Bandgap
- Cs2ZnGe3Se8: 2.31 eV
- Ge13Lu3Ru4: 0 eV